## Zr (P63/mmc, hcp)
Lab-measured results
superconducting temperature: 0.5 K